According to lab measurements, Yb(PO3)3 (monoclinic C-form, Ic setting) has a monoclinic angle β of 97.3 °.

In the laboratory, Pb6Bi2S9 (aschamalmite) shows a monoclinic angle β of 91 °.

In the laboratory, Na13H3Cu4(H2O)2(CuW9O34)2(H2O)39 shows a monoclinic angle β of 93.5 °.

According to lab measurements, CaMg(SiO3)2 (diopside) has a monoclinic angle β of 106 °.

In the laboratory, Na3CuSnSe4 (alternative monoclinic cell, separate determination) shows a monoclinic angle β of 117.33 °.

According to lab measurements, CaTh(PO4)2 (brabantite) has a monoclinic angle β of 103.89 °.

According to lab measurements, Lu5Si4 (monoclinic) has a monoclinic angle β of 92.1 °.

In the laboratory, ErNa(PO3)4 (type II) shows a monoclinic angle β of 89.32 °.

According to lab measurements, Li5Fe7Ge8 (monoclinic) has a monoclinic angle β of 101.42 °.

According to lab measurements, K4Na2Ca9Al18(OH)36(PO3OH)12(PO4)6(H2O)8 (englishite) has a monoclinic angle β of 111.27 °.

In the laboratory, Fe2(SeO3)3(H2O)6 (mandarinoite) shows a monoclinic angle β of 98.27 °.

In the laboratory, S (fibrous sulfur S_psi, monoclinic) shows a monoclinic angle β of 113 °.

According to lab measurements, Pd9Te4 (telluropalladinite) has a monoclinic angle β of 91.9 °.

In the laboratory, FeAl7(PO4)4(PO3OH)2(OH)8(H2O)16 (matulaite) shows a monoclinic angle β of 98.848 °.

In the laboratory, KPrSiSe4 (monoclinic) shows a monoclinic angle β of 108.26 °.

According to lab measurements, Ca(B(OH)4)2(H2O)2 (hexahydroborite) has a monoclinic angle β of 104 °.